Values from experiment

Measurements on Cu0.256Au0.744 (10 wt% Cu, 400 K) yield a resistivity of 12 μΩ cm. Measurements on Au0.558Pd0.442 (70 wt% Au, 400 K) yield a resistivity of 20 μΩ cm.